Task: give the experimental result for C (diamond, type IIb, 100 K).
Answer: thermal conductivity 5650 W/(m K)

Task: give the experimental result for PbS (natural, 1.48e17 cm-3 at 300 K, 150 K).
Answer: thermal conductivity 3.9 W/(m K)

Task: give the experimental result for SiC (4H, semi-insulating, along c, 300 K).
Answer: thermal conductivity 324 W/(m K)

Task: give the experimental result for Bi (along c, 303 K).
Answer: thermal conductivity 6.7 W/(m K)

Task: give the experimental result for UO2 (1000 K).
Answer: thermal conductivity 3.9 W/(m K)

Q: What thermal conductivity has been measured for Al2O3 (R-3c, corundum, at the low-temperature conductivity maximum, 40 K)?
A: 6000 W/(m K).

Q: What thermal conductivity has been measured for Cu26V2Sn6S32 (lattice part)?
A: 0.4 W/(m K).

Task: give the experimental result for InSe (R3m, γ, exfoliated nanoscale flake on silicon, from model fit, in the basal plane).
Answer: thermal conductivity 2.2 W/(m K)

Task: give the experimental result for YB6 (ceramic, lattice part, Wiedemann-Franz electronic part subtracted, hot-pressed sample, 298 K).
Answer: thermal conductivity 13 W/(m K)

Q: What thermal conductivity has been measured for Al (99%+ purity, 293 K)?
A: 209 W/(m K).

Task: give the experimental result for Mo2C (298 K).
Answer: thermal conductivity 32 W/(m K)

Task: give the experimental result for SiC (ceramic, α, unirradiated, commercial, 3.5% porosity, 298 K).
Answer: thermal conductivity 160 W/(m K)

Task: give the experimental result for C (diamond, type II, insulating, 100 K).
Answer: thermal conductivity 10000 W/(m K)

Task: give the experimental result for SiC (298 K).
Answer: thermal conductivity 380 W/(m K)

Task: give the experimental result for CeO2 (nonporous, 1100 K).
Answer: thermal conductivity 3.6 W/(m K)

Q: What thermal conductivity has been measured for MgO (zero porosity, 373 K)?
A: 36 W/(m K).